How wide is the energy gap in Tb4GaSbS9? It's around 2.44 eV.

How wide is the energy gap in copper gallium disulfide? It's about 2.43 eV.